Reported measurements

Fe8N (α'', for Fe-N) | lab-measured | bond length 2.02 Å
Ge0.64Si0.36 (amorphous, hydrogenated alloy (a-Ge-Si:H), for Ge-Ge) | lab-measured | bond length 2.45 Å